Values from experiment

By experiment, one obtains for MgHPO4(H2O)3 (288 K) a density of 2.123 g/cm³.

By experiment, one obtains for Mn(OH)2 (pyrochroite, 298 K) a density of 3.26 g/cm³.

Measurements on SiO2 (amorphous, film, thermally grown oxide) yield a density of 2.2 g/cm³.

By experiment, one obtains for SrAg5 (hexagonal) a density of 8.16 g/cm³.